Experiment gives Sm (0 K) a cohesive energy of 2.11 eV per atom. Experiment gives Xe (solid, 0 K) a cohesive energy of 0.16 eV per atom.